Reported measurements

## Eu3SiO5 (tetragonal)
Experimental results
unit cell: c = 10.76 Å

## Ge8Sb2Te11 (cubic, metastable)
Experimental results
unit cell: a = 5.95 Å

## BeAl2O4 (chrysoberyl)
Experimental results
unit cell: a = 4.424 Å, b = 9.396 Å, c = 5.471 Å

## Er2Fe14BH2.58 (P42/mnm, 25 K)
Experimental results
unit cell: a = 8.825 Å, c = 12.069 Å